Values from experiment

In the laboratory, Ta34Nb33Hf8Zr14Ti11 (bcc) shows a superconducting temperature of 7.3 K.

In the laboratory, C (Fd-3m, polycrystal, diamond, heavily boron-doped, onset, approximate, high-pressure high-temperature grown) shows a superconducting temperature of 4 K.

According to lab measurements, RuSr2Gd1.5Ce0.5Cu2O10 (I4/mmm, polycrystal, Ru-1222, zero resistance; oxygen-deficient, O10-delta; SrRuO3 impurity present) has a superconducting temperature of 30 K.

According to lab measurements, HgBa2Ca2Cu3O8 (maximum Tc, optimal doping) has a superconducting temperature of 135 K.